Measured properties

- Fe0.913Cr0.087 (for Fe, 953 to 1093 K): activation energy of diffusion (experimental) 247.9 kJ/mol
- Zn (for Ag, 544 to 686 K): activation energy of diffusion (experimental) 108.9 kJ/mol
- Fe0.95V0.05 (α, chemical interdiffusion, for V, 1223 to 1523 K): activation energy of diffusion (experimental) 238.2 kJ/mol
- Ti0.913Fe0.087 (for Nb, 1173 to 1773 K): activation energy of diffusion (experimental) 172.9 kJ/mol
- Fe0.726Cr0.274 (polycrystal, for S, 1123 to 1473 K): activation energy of diffusion (experimental) 171 kJ/mol
- Al (for Al, 358 to 482 K): activation energy of diffusion (experimental) 126.4 kJ/mol
- Nb (Im-3m, bcc, for N): activation energy of diffusion (experimental) 145 kJ/mol
- Nb (for N, 633 to 933 K): activation energy of diffusion (experimental) 161.6 kJ/mol
- Li (polycrystal, for Sb, 413 to 449 K): activation energy of diffusion (experimental) 173.8 kJ/mol
- Fe (polycrystal, α, from Snoek relaxation peak, for C, 314 K): activation energy of diffusion (experimental) 83.7 kJ/mol
- Fe (Fm-3m, γ, for Cu, 1198 to 1323 K): activation energy of diffusion (experimental) 272.6 kJ/mol
- Co0.798Ni0.202 (for Co, 1118 to 1261 K): activation energy of diffusion (experimental) 307.7 kJ/mol
- Cu (for Ag, 1053 to 1353 K): activation energy of diffusion (experimental) 195 kJ/mol
- Fe (bcc, lattice self-diffusion, for Fe): activation energy of diffusion (experimental) 240 kJ/mol
- Ni0.521Pd0.479 (chemical interdiffusion, for Ni, 900 to 1200 K): activation energy of diffusion (experimental) 209.9 kJ/mol
- Zn (hexagonal, for Zn, in the basal plane, 513 to 691 K): activation energy of diffusion (experimental) 96.3 kJ/mol
- Fe (Fm-3m, γ (fcc), for Cu, 1073 to 1473 K): activation energy of diffusion (experimental) 253 kJ/mol
- Be (for Be, along c, 836 to 1321 K): activation energy of diffusion (experimental) 165 kJ/mol
- Ti (β, low-temperature term of two-exponential fit, for Mo, 1170 to 1900 K): activation energy of diffusion (experimental) 155 kJ/mol
- Cu (for Fe): activation energy of diffusion (experimental) 217 kJ/mol
- Na (polycrystal, for K, 273 to 365 K): activation energy of diffusion (experimental) 35.29 kJ/mol
- Hf (P63/mmc, α, hcp, self-diffusion, for Hf, along c): activation energy of diffusion (experimental) 370 kJ/mol
- Ti (P63/mmc, α, approximate, for Fe): activation energy of diffusion (experimental) 110 kJ/mol
- Si (for Si, 1318 to 1663 K): activation energy of diffusion (experimental) 484.4 kJ/mol